Reported measurements

HfCl4 (triple point, sublimes at 1 atm) by measurement -> melting point 705 K
TaB2 (hexagonal) by measurement -> melting point 3366 K
Zr (β) by measurement -> melting point 2130 K
BaGe4O9 by measurement -> melting point 1649 K
PBr3 by measurement -> melting point 232.7 K
In by measurement -> melting point 429.4 K
LiClO3 by measurement -> melting point 391 K
Cd by measurement -> melting point 596 K